When LiKSO4 (at 656 nm, along c) is measured, the refractive index is 1.4703.

Researchers measured Pb2(UO2)3(PO4)2(OH)4(H2O)3 (P21/m, at 589 nm, dumontite, middle principal value) and found that its refractive index is 1.87.

When LiIO3 (at 5000 nm, in the basal plane) is measured, the refractive index is 1.794.

Researchers measured GaSe (at 632.8 nm, along c) and found that its refractive index is 2.767.